Reported measurements

- TiN (cubic, 298 to 1273 K): linear thermal expansion coefficient (experimental) 9.4 10⁻⁶/K
- AlN (P63mc, wurtzite): linear thermal expansion coefficient (experimental) 4.2 10⁻⁶/K
- S (150 K): linear thermal expansion coefficient (experimental) 52 10⁻⁶/K
- Si3N4 (ceramic, mean up to 200 C): linear thermal expansion coefficient (experimental) 2 10⁻⁶/K
- TiO2 (tetragonal, along c): linear thermal expansion coefficient (experimental) 9.9 10⁻⁶/K
- CaMn0.9Nb0.1O3 (powder, orthorhombic perovskite, in air, may include chemical expansion, along c, 298 to 1173 K): linear thermal expansion coefficient (experimental) 16 10⁻⁶/K
- Na (bcc, mean value, mostly over 0-100 C): linear thermal expansion coefficient (experimental) 72 10⁻⁶/K
- BaCo0.4Fe0.4Zr0.1Y0.1O3 (oxygen-nonstoichiometric (3-δ), may include chemical expansion, 573 to 973 K): linear thermal expansion coefficient (experimental) 22 10⁻⁶/K
- U (Im-3m, gamma, cubic high-temperature phase): linear thermal expansion coefficient (experimental) 23 10⁻⁶/K
- Al2O3 (ceramic, 293 to 1273 K): linear thermal expansion coefficient (experimental) 8.6 10⁻⁶/K
- HfSi2 (ZrSi2 type, almost constant over the range, along b, 300 to 1500 K): linear thermal expansion coefficient (experimental) 8 10⁻⁶/K
- W (2273 K): linear thermal expansion coefficient (experimental) 6.2 10⁻⁶/K